Band gap
- YAG: 6.5 eV
- UAl₂Si₂: 0 eV
- MgAl: 0 eV
- Au₂Al: 0 eV
- copper aluminum telluride (CuAlTe₂): 2.06 eV
- YAl₂Si₂: 0 eV